Task: give the experimental result for KCl (Fm-3m, rock salt, 298 K).
Answer: volume thermal expansion coefficient 105 10⁻⁶/K

Task: give the experimental result for MgSiO3 (R-3, ilmenite, 298 to 876 K).
Answer: volume thermal expansion coefficient 24.4 10⁻⁶/K

Task: give the experimental result for NaCl (449 K).
Answer: volume thermal expansion coefficient 131.9 10⁻⁶/K

Task: give the experimental result for NaI.
Answer: volume thermal expansion coefficient 135 10⁻⁶/K